[experimental] Er (P63/mmc, hcp, along a, 298 K): resistivity = 94.5 μΩ cm
[experimental] Zn (273 K): resistivity = 5.52 μΩ cm